- Si (lightly doped n-type, with Fe): Schottky barrier for electrons (lab-measured) 0.64 eV
- Si (n-type, with Ni, 300 K): Schottky barrier for electrons (lab-measured) 0.58 eV
- GaAs (n-type, NH4OH:H2O cleaned, contact annealed at 350 C, with Ni): Schottky barrier for electrons (lab-measured) 0.83 eV
- SiC (P63mc, film, (000-1) face, 4H, n-type epilayer, off-oriented C face, ideality factor 1.08-1.21, with Au, 298 K): Schottky barrier for electrons (lab-measured) 1.8 eV
- SiC ((0001) face, 1e+16 carriers per cm³, 6H, n-type, as-deposited epitaxial Ti contact, with Ti): Schottky barrier for electrons (lab-measured) 0.88 eV
- GaAs (vacuum cleaved, with Pt, 300 K): Schottky barrier for electrons (lab-measured) 0.86 eV
- Si (n-type, with Ca, 300 K): Schottky barrier for electrons (lab-measured) 0.4 eV
- GaAs ((100) face, MBE c(2x8) surface, with Al): Schottky barrier for electrons (lab-measured) 0.66 eV
- Si ((100) face, n-type Si, polycrystalline silicide, with Pd2Si): Schottky barrier for electrons (lab-measured) 0.72 eV
- Si (n-type Si, contact is silicide formed by reaction of the metal, with Ir): Schottky barrier for electrons (lab-measured) 0.93 eV
- InP (n-type, Ni/Cu bilayer contact, with Cu): Schottky barrier for electrons (lab-measured) 0.52 eV
- ZnO ((000-1) face, n-type, hydrothermally grown, with Pd, 298 K): Schottky barrier for electrons (lab-measured) 0.83 eV
- Si (n-type Si, with NiSi2): Schottky barrier for electrons (lab-measured) 0.66 eV
- Si (with MnSi): Schottky barrier for electrons (lab-measured) 0.76 eV
- SiO2 (amorphous, film, SiO2 electron affinity taken as 0.9 eV, with Cr): Schottky barrier for electrons (lab-measured) 3.28 eV
- Si ((001) face, n-type, screen-printed Ag paste fired through SiN, with Ag): Schottky barrier for electrons (lab-measured) 0.63 eV